Measurements on BaO (long-wavelength limit, n infinity) yield a refractive index of 1.9.

By experiment, one obtains for LiNbO3 (R3c, at 600 nm, in the basal plane) a refractive index of 2.3.

By experiment, one obtains for CaSi6Al2O16(H2O)7 (at 589 nm, stilbite, middle principal value) a refractive index of 1.5.

Measurements on PbWO4 (at 589 nm, stolzite, natural mineral) yield a refractive index of 2.2.